Laboratory data

Q: What isomer shift has been measured for Fe2O3 (hematite, relative to metallic iron at 300 K, for Fe, 300 K)?
A: 0.36 mm/s.

Q: What isomer shift has been measured for FeNb0.6W0.4O4 (intermediate-valence Fe doublet, relative to Rh matrix, for Fe, 300 K)?
A: 0.55 mm/s.

Task: give the experimental result for FeC0.0717 (Fm-3m, austenite, vs alpha-Fe at room temperature; Fe with C only in second shell (ordered-model fit), for Fe).
Answer: isomer shift 0.007 mm/s

Task: give the experimental result for Cr0.2Co0.3Zn0.5Fe2O4 (Fd-3m, spinel, against metallic iron, tetrahedral A site, for Fe, 298 K).
Answer: isomer shift 0.149 mm/s

Q: What isomer shift has been measured for NH4Fe(SO4)2(H2O)12 (relative to Fe metal, for Fe, 298 K)?
A: 0.38 mm/s.

Q: What isomer shift has been measured for GeFe2O4 (Fd-3m, normal spinel, relative to sodium nitroprusside, Fe2+ on B sites, for Fe)?
A: 1.38 mm/s.

Task: give the experimental result for FeCl3 (against metallic iron, for Fe, 78 K).
Answer: isomer shift 0.53 mm/s

Task: give the experimental result for Fe0.9824C0.0176 (martensite, vs alpha-Fe; Fe nearest neighbour to octahedral C, for Fe, 298 K).
Answer: isomer shift 0.148 mm/s

Q: What isomer shift has been measured for SnO2 (119Sn, against BaSnO3 at 77 K, for Sn)?
A: 0 mm/s.

Task: give the experimental result for GdZn (dilute 119Sn impurity in host; relative to room-temperature CaSnO3 source, for Sn, 5 K).
Answer: isomer shift 1.98 mm/s

Q: What isomer shift has been measured for Fe (relative to Co/Rh source, iron foil, for Fe, 298 K)?
A: -0.1 mm/s.

Q: What isomer shift has been measured for FeOOH (β, relative to sodium nitroprusside (SNP), for Fe)?
A: 0.64 mm/s.

Q: What isomer shift has been measured for Rb2CaFe(CN)6 (relative to metallic iron, for Fe, 300 K)?
A: -0.092 mm/s.

Task: give the experimental result for Na3Fe(CN)5NH3(H2O) (relative to metallic Fe, for Fe, 146 K).
Answer: isomer shift 0.062 mm/s

Q: What isomer shift has been measured for Fe3(PO4)2(H2O)8 (vivianite, vs room-temperature alpha-Fe; Fe2+ at M1; third natural sample, partly oxidised, for Fe, 298 K)?
A: 1.17 mm/s.

Q: What isomer shift has been measured for V2O3 (polycrystal, relative to iron metal, 57Fe-doped sample, for Fe, 300 K)?
A: 0.67 mm/s.